Laboratory data

According to lab measurements, B4LuRu4 (B4LuRu4 type) has a superconducting temperature of 2 K.
According to lab measurements, GaSr2Ca3Cu4O11 (Ga-1234) has a superconducting temperature of 107 K.
In the laboratory, La (β, fcc) shows a superconducting temperature of 5.9 K.
In the laboratory, Nb shows a superconducting temperature of 9.3 K.
According to lab measurements, V3As0.3Al0.7 (Pm-3n, A15) has a superconducting temperature of 10 K.
In the laboratory, C8KHg (synthesized from graphite with KHg2) shows a superconducting temperature of 1.7 K.
In the laboratory, BiCe0.3F0.5La0.3Nd0.1Pr0.2S2Sm0.1O0.5 (P4/nmm) shows a superconducting temperature of 3 K.
In the laboratory, Bi1.16NbSe3.03 (ZFC-FC merging at 5 Oe, EDX composition) shows a superconducting temperature of 3 K.
According to lab measurements, Bi2Sr2CuO6 (from copper-rich off-stoichiometric melt) has a superconducting temperature of 12 K.
In the laboratory, Hg0.8Tl0.2Ba2Ca2Cu3O8.33 (P4/mmm) shows a superconducting temperature of 138 K.
In the laboratory, NbN (Fm-3m, NaCl type) shows a superconducting temperature of 15 K.
In the laboratory, YBa2Cu3O7 (film, polycrystalline c-oriented on YSZ, weak-linked) shows a superconducting temperature of 89 K.